Reported measurements

formula	unit cell (measured)
Hg2Co2F6S (Fd-3m, pyrochlore)	a = 10.806 Å
TlClO4 (F-43m, cubic KClO4 type, form stable above 266 C)	a = 7.7 Å
Al3Fe (monoclinic)	a = 15.49 Å, b = 8.08 Å, c = 12.48 Å
(PbS)1.12VS2 (monoclinic misfit layer, PbS sublattice)	c = 11.809 Å
Pt2MnAl (L21, some L10 also present, 298 K)	a = 6.24 Å
Li8Au3Si5 (fcc)	a = 6.03 Å
CoTe2 (P-3m1, CdI2 type, high-temperature phase)	a = 3.79 Å
LiCoO2 (powder, cathode from discharged cell, before storage)	a = 2.816 Å, c = 14.016 Å
BaMn0.5Ti0.5O3 (P63/mmc, 6H, quenched from 60 kbar and 1100 C)	a = 5.7 Å, c = 14.08 Å
Ce6Ga3.33Se14 (hexagonal Ce6Al3.33S14 type)	a = 10.41 Å, c = 6.18 Å
Ca5(PO4)3OH (hydroxyapatite, synthetic)	a = 9.42 Å, c = 6.88 Å
Ca3N2 (γ, orthorhombic)	a = 17.82 Å, b = 11.56 Å, c = 3.58 Å
CuAl6(PO4)4(OH)8(H2O)5 (turquoise)	a = 7.49 Å, b = 9.95 Å, c = 7.69 Å
Mg5Hg3 (P63/mcm, D8_8)	a = 8.259 Å, c = 5.931 Å
NaAlSi3O8 (low albite)	a = 8.14 Å, c = 7.16 Å
NaZnF3 (tetragonal perovskite)	a = 7.76 Å